Values from experiment

## Mo0.98Re0.02 (186 K)
Measured results
Vickers hardness: 258 kgf/mm²

## SiC (load 0.05 kgf, 1088 K)
Measured results
Vickers hardness: 1631 kgf/mm²